Values from experiment

Q: What hole mobility has been measured for Al70.5Pd21Re8.5 (quasicrystal, low-temperature limit, single-band analysis, Hall)?
A: 0.01 cm²/(V s).

Task: give the experimental result for PbSe (fcc, 300 K).
Answer: hole mobility 930 cm²/(V s)

Task: give the experimental result for Cu2S (Aem2, α).
Answer: hole mobility 5 cm²/(V s)

Q: What hole mobility has been measured for Ge (p-type, Ga-doped, 297 K Hall coefficient 240 cm3/C, Hall, 297 K)?
A: 2070 cm²/(V s).